{"formula": "Fe (Fm-3m, γ, for Mn)", "source": "experimental", "activation energy of diffusion [eV]": 2.8794}
{"formula": "CdTe (for Cl)", "source": "experimental", "activation energy of diffusion [eV]": 1.6}
{"formula": "Si (for B, 1113 to 1523 K)", "source": "experimental", "activation energy of diffusion [eV]": 3.87}
{"formula": "Si (rapid thermal processing, from doped polysilicon layer, for As, along [100], 1323 to 1423 K)", "source": "experimental", "activation energy of diffusion [eV]": 4.3}
{"formula": "Hf (α (hcp), self-diffusion, first of two listed values, for Hf)", "source": "experimental", "activation energy of diffusion [eV]": 3.84}
{"formula": "Zr0.81Y0.19O2 (fluorite, tracer diffusion, for O)", "source": "experimental", "activation energy of diffusion [eV]": 1}
{"formula": "Th (α, composition-average chemical diffusion, for N, 1118 to 1763 K)", "source": "experimental", "activation energy of diffusion [eV]": 0.9757}
{"formula": "MgO (lattice diffusion, for O)", "source": "experimental", "activation energy of diffusion [eV]": 2.7051}